Laboratory data

Experiments find that Cs3Sb2Br9 (trigonal) has an optical gap of 2.3 eV.
Experiment gives SnO2 (film, direct allowed, 78 nm thick on quartz, UV-VIS transmission Tauc plot) an optical gap of 3.46 eV.
Experiment gives Cu2O (film, direct transition assumed, Tauc plot) an optical gap of 2.04 eV.
Experiment gives Y2O3 (film, cubic, Sm and Li doped, nanocrystalline, about 50 nm crystallites, optical absorption) an optical gap of 5.53 eV.
Experiments find that CuIn0.75Ga0.25Se2 (film, flash evaporated, before annealing) has an optical gap of 1.17 eV.
Experiment gives Cd2P3Cl (UV-visible absorption) an optical gap of 1.87 eV.
Experiments find that V3O5 (monoclinic, low-temperature, below the 430 K transition, optical data) has an optical gap of 0.62 eV.
Experiment gives ZnO (film, Tauc plot) an optical gap of 3.37 eV.
Experiments find that MnPSe3 has an optical gap of 2.5 eV.
Experiment gives ZnTe (bulk value) an optical gap of 2.3 eV.
Experiments find that Si (indirect transition, Kumar plot) has an optical gap of 1.13 eV.
Experiment gives WO3 an optical gap of 2.7 eV.
Experiment gives MoTe2 (P63/mmc, 2H, slightly Te-deficient, MoTe2-x with x 0.01 to 0.1) an optical gap of 1.1 eV.
Experiments find that NiO (direct, crystalline phase) has an optical gap of 3.8 eV.
Experiments find that As40S40Se20 (amorphous) has an optical gap of 2.1 eV.
Experiments find that V2O5 (E perpendicular to c, extrapolated to 0 K, in the basal plane, 0 K) has an optical gap of 2.54 eV.
Experiment gives ZnO (film, heavily Ga-doped, nanocrystalline, deposited at 0.86 Pa) an optical gap of 3.48 eV.
Experiments find that Ga2O3 (β, absorption edge, E parallel to [100], along [100]) has an optical gap of 4.59 eV.
Experiments find that CdCr2S4 (Fd-3m, spinel, absorption edge) has an optical gap of 1.57 eV.
Experiment gives BN (film, absorption edge, CVD from boron halide at 600-1100 C, optical absorption) an optical gap of 5.8 eV.
Experiment gives Cs2AgBi0.5Sb0.5BrI5 (powder, tetragonal double perovskite, indirect; nominal Sb fraction 50%, approximate Br content, optical absorption spectroscopy) an optical gap of 1.78 eV.
Experiments find that CdS (coarse-grained, optical absorption) has an optical gap of 2.4 eV.
Experiments find that Sb0.14Ga0.86N (film, wurtzite, p-type, sputtered at 400 °C, nominal target composition, UV-Vis absorption) has an optical gap of 2.78 eV.
Experiment gives CuGaS1.5Se0.5 (absorption) an optical gap of 2.14 eV.
Experiment gives CuGaS0.5Se1.5 (absorption) an optical gap of 1.67 eV.
Experiment gives Cu2O (film, 2 wt% Fe-doped, SILAR-grown) an optical gap of 2.36 eV.
Experiments find that CdS (film, hexagonal, chemical bath film under 50 nm Cu layer, not heat treated, transmittance derivative) has an optical gap of 2.64 eV.
Experiments find that Si (amorphous, film, evaporated in ultrahigh vacuum, Tauc plot) has an optical gap of 1.5 eV.
Experiments find that Na0.46Bi0.46Ba0.08TiO3 (ceramic, direct-gap Tauc plot, UV-visible Tauc plot) has an optical gap of 3.11 eV.
Experiments find that Si0.62N0.38 (amorphous, film, hydrogenated) has an optical gap of 2.2 eV.
Experiment gives Cu2ZnSiS4 (orthorhombic wurtz-stannite, optical band edge) an optical gap of 3.25 eV.
Experiments find that CdS (film, chemical bath deposited on polycarbonate) has an optical gap of 2.32 eV.